Measured properties

- TmTe (Fm-3m, optical): band gap (measured) 0.35 eV
- InAs (F-43m, zincblende): band gap (measured) 0.37 eV
- Ne (solid, from exciton series limit, J=3/2): band gap (measured) 21.58 eV
- Zn2In2S5 (R3m, IIIa, direct, E perpendicular to c, reflection, in the basal plane, 300 K): band gap (measured) 2.5 eV
- ZnS (F-43m, sphalerite, direct, 300 K): band gap (measured) 3.76 eV
- BaTiO3 (electrospun nanofibres): band gap (measured) 3.2 eV
- Si (film, ion-implanted, on sapphire): band gap (measured) 1.1 eV
- SiC (α, indirect, 300 K): band gap (measured) 3.0 eV
- In2Se3 (atomically thin layer, not bulk): band gap (measured) 1.38 eV
- WTe2 (monolayer, 1T', quantum spin Hall monolayer on bilayer graphene/6H-SiC, ARPES): band gap (measured) 0.06 eV
- PbTe (direct, 300 K): band gap (measured) 0.31 eV
- Pb17Sb12As4S41 (madocite): band gap (measured) 1.32 eV